Laboratory data

As measured, Al (374 K) is found to have a resistivity of 3.8 μΩ cm.
Ho (P63/mmc, α, hcp (A3), along c, 298 K) was studied experimentally, and its resistivity equals 60 μΩ cm.